FePO4(H2O)2 (at 589 nm, phosphosiderite) was studied experimentally, and its birefringence equals 0.046.
As measured, CuSiO3(H2O) (R-3, at 589 nm, dioptase) is found to have a birefringence of 0.053.
As measured, Cu3(OH)2(CO3)2 (at 589 nm, azurite) is found to have a birefringence of 0.11.
YO(OH) (at 589 nm) was studied experimentally, and its birefringence equals 0.01.
As measured, Tl2Mg(SeO4)2(H2O)6 (at 589 nm, monoclinic Tutton's salt) is found to have a birefringence of 0.0154.
As measured, KAlSi3O8 (orthoclase, approximate, typical of natural crystals) is found to have a birefringence of 0.007.
PbCrO4 (at 589 nm, crocoite) was studied experimentally, and its birefringence equals 0.35.
Na2Al2Si3O10(H2O)2 (at 589 nm, natrolite, maximum birefringence) was studied experimentally, and its birefringence equals 0.012.
CaCO3 (R-3c, calcite, Iceland spar) was studied experimentally, and its birefringence equals 0.172.
AlO(OH) (at 589 nm, boehmite (γ)) was studied experimentally, and its birefringence equals 0.02.
TiO2 (Pbca, brookite) was studied experimentally, and its birefringence equals 0.12.
CaAl4Si2O10(OH)2 (at 589 nm, margarite) was studied experimentally, and its birefringence equals 0.01.
NaAl3(SO4)2(OH)6 (at 589 nm, natroalunite) was studied experimentally, and its birefringence equals 0.01.
As measured, SiO2 (at 589 nm, quartz, amethyst, rose and smoky varieties) is found to have a birefringence of 0.009.
As measured, MgCO3 (at 589 nm, magnesite) is found to have a birefringence of 0.2.
CaF2 (film, evaporated film, from columnar microstructure, optic axis normal to film) was studied experimentally, and its birefringence equals 0.0025.
As measured, LiB3O5 (at 532 nm, orthorhombic) is found to have a birefringence of 0.046.
As measured, BaTiS3 (largest value reported) is found to have a birefringence of 0.76.
CaSO4 (at 589 nm, anhydrite) was studied experimentally, and its birefringence equals 0.044.
LiNH2SO3 (at 589 nm) was studied experimentally, and its birefringence equals 0.007.
AgAsS2 (at 589 nm, trechmannite) was studied experimentally, and its birefringence equals 0.05.
KAlSi3O8 (at 589 nm, orthoclase, natural mineral, gamma minus alpha) was studied experimentally, and its birefringence equals 0.005.
As measured, CaSn(BO3)2 (R-3, nordenskioldine) is found to have a birefringence of 0.118.
SiO2 (low cristobalite) was studied experimentally, and its birefringence equals 0.003.